Laboratory data

Researchers measured W (3d3/2, for W) and found that its core-level binding energy is 1869 eV.